Values from experiment

Cu2O (constant oxygen pressure 135 torr, includes defect formation enthalpy, for O) by measurement -> activation energy of diffusion 1.7 eV
Si (mean of several published measurements, for P) by measurement -> activation energy of diffusion 3.33 eV
Ni (for C, 973 to 1573 K) by measurement -> activation energy of diffusion 1.7407 eV
Ge (trace concentration, for Li) by measurement -> activation energy of diffusion 0.464 eV
Si (for O) by measurement -> activation energy of diffusion 2.5 eV
Pt (Fm-3m, fcc, for Pt) by measurement -> activation energy of diffusion 2.89 eV
CdS (for Cu, 673 to 1023 K) by measurement -> activation energy of diffusion 0.776 eV
Fe (Fm-3m, γ, for H, 1495 to 1642 K) by measurement -> activation energy of diffusion 0.334 eV
Cu (dilute impurity, for Hg) by measurement -> activation energy of diffusion 1.91 eV
CsF (doped with precursor 133I, for Xe, 423 to 773 K) by measurement -> activation energy of diffusion 0.93 eV
AgCl (for Cl, 573 to 723 K) by measurement -> activation energy of diffusion 1.78 eV
Si (for Pd, 1223 to 1373 K) by measurement -> activation energy of diffusion 0.89 eV
Au (Fm-3m, fcc, lattice self-diffusion, for Au) by measurement -> activation energy of diffusion 1.76 eV
ZrO2 (approximate value, for O) by measurement -> activation energy of diffusion 0.9 eV
GaSb (labelled II of two, for Fe, 773 to 923 K) by measurement -> activation energy of diffusion 2.3 eV
ZrSiO4 (zircon, wet conditions, 18O tracer, E/R, for O) by measurement -> activation energy of diffusion 2.1785 eV
Cu (substitutional impurity, for Au) by measurement -> activation energy of diffusion 2.2 eV
InP (for In) by measurement -> activation energy of diffusion 3.9 eV
Si (low dopant concentration, for H, 1223 to 1473 K) by measurement -> activation energy of diffusion 0.5 eV
CoCr2O4 (Fd-3m, spinel, 51Cr tracer, for Cr) by measurement -> activation energy of diffusion 3.04 eV
Ni (self-diffusion, for Ni) by measurement -> activation energy of diffusion 2.9488 eV
Al (Fm-3m, fcc, for Mg) by measurement -> activation energy of diffusion 1.3474 eV
InSb (for Sb) by measurement -> activation energy of diffusion 4.3 eV
GaP (below 900 C, at fixed Zn concentration C; D varies as C^0.45, for Zn) by measurement -> activation energy of diffusion 2.5 eV